Experimental results

compound, source, activation energy of diffusion [kcal/mol]
"H2O (ice, 3H tracer, for H)", measured, 14.5
"TiO2 (slightly reduced, in 0.001-760 torr O2, for O, 983 to 1573 K)", measured, 60
"Te (for Ag, 273 to 463 K)", measured, 13.8
"Ti (polycrystal, β, first of two Arrhenius terms, for P, 1223 to 1873 K)", measured, 24.1
"Nb (for Ti, 1267 to 1765 K)", measured, 86.9
"Sn (for Sb, along [001], 465 to 499 K)", measured, 29.1
"Pt (polycrystal, for Co, 1173 to 1323 K)", measured, 74.2
"Al0.455Ni0.545 (polycrystal, for Ni, 1273 to 1623 K)", measured, 59.8
"Te (polycrystal, for Se, 593 to 713 K)", measured, 28.6
"Nb0.23Zr0.77 (intrinsic diffusion coefficient, for Zr)", measured, 44.2
"Fe (γ, 0.4 wt% C, for C, 1273 to 1473 K)", measured, 31.35
"Ag0.9911Sb0.0089 (for Sb, 843 to 983 K)", measured, 38.3
"Zr (P63/mmc, polycrystal, α, for Ta, 973 to 1073 K)", measured, 70
"Cu (polycrystal, for Ga, 1153 to 1353 K)", measured, 46.02
"Pb0.8Tl0.2 (for Pb, 480 to 596 K)", measured, 25.05
"Nb0.45Ta0.55 (chemical interdiffusion, for Nb, 2273 to 2653 K)", measured, 87
"Cd (for Cd, in the basal plane)", measured, 19.1
"Ag0.935Cd0.065 (for Ag, 773 to 1173 K)", measured, 42.61
"Zn (P63/mmc, hcp, for Zn, in the basal plane)", measured, 24.3
"Cu (for H, 543 to 923 K)", measured, 9.2
"Ag0.9947Sb0.0053 (for Ag, 823 to 1173 K)", measured, 43.5
"Pb (chemical diffusion, 0-2 at% Sn, for Sn, 518 to 573 K)", measured, 23.8
"Fe (α, chemical diffusion, 0.7-3.0 at.% Ti, for Ti, 1348 to 1498 K)", measured, 59.2
"Ti (Im-3m, β (bcc), high-temperature term of two-exponential fit, for Ti)", measured, 59.9
V (for C), measured, 27.3
"Ti (polycrystal, β, first of two listed Arrhenius terms, for V, 1173 to 1818 K)", measured, 32.2
"Ni0.703Cr0.297 (for Ni, 1313 to 1548 K)", measured, 70.5
MgO (for Mg), measured, 73
"Fe (carburization, for C, 1073 to 1373 K)", measured, 28.7
"Bi2Te3 (C33, for Cu, in the basal plane, 298 to 573 K)", measured, 4.84
"Ni (fcc, for Ni)", measured, 65.8
"Sn (self-diffusion, atmospheric pressure, for Sn, along c, 434 to 499 K)", measured, 25.6